{"formula": "Ni (fcc, for H)", "source": "experimental", "activation energy of diffusion [eV]": 0.41}